Experimental results

formula	cohesive energy (experimental) [kJ/mol]
Na (sublimation enthalpy)	110
Pd (standard enthalpy of atomisation from the element's standard state, not 0 K energy)	375
Sn (enthalpy of atomisation at 298 K, not 0 K, 298 K)	301.2
Mn3O4 (298 K)	3226.6
Cr (heat of sublimation)	397.75
Pb (standard enthalpy of atomization at 25 C, most stable form, 298 K)	194
Mn (enthalpy of atomization at 298 K, from standard state, 298 K)	283.3
Ni (sublimation enthalpy to monatomic gas at 298 K, 298 K)	429.7
Ti (sublimation enthalpy at 298 K, 298 K)	473.4
K (sublimation energy at 298 K, 298 K)	89.2
Be (heat of sublimation)	321
Bi (enthalpy of atomization)	208